Measured properties

- AlF3 (mean over the temperature range, 288 to 326 K): heat capacity (experimental) 80.6 J/(mol K)
- ZrO2 (monoclinic, 298 K): heat capacity (experimental) 56.2 J/(mol K)
- B4C (298.15 K): heat capacity (experimental) 53.096 J/(mol K)
- Ni (commercially pure nickel 200): heat capacity (experimental) 26.2 J/(mol K)